Experimental results

[lab-measured] Al2O3 (fiber): Young's modulus = 400 GPa
[lab-measured] Cu (from single-crystal elastic compliances, along [100], 298 K): Young's modulus = 66.9 GPa
[lab-measured] Cu6Sn5 (hexagonal, grain plane normal 33 deg from c-axis, along 33 deg from c): Young's modulus = 129 GPa
[lab-measured] AlN (ceramic, 98% AlN): Young's modulus = 340 GPa